Reported measurements

W2C (hP3) by measurement -> unit cell a = 2.99 Å
CoFe2O4 (Fd-3m, spinel) by measurement -> unit cell a = 8.37 Å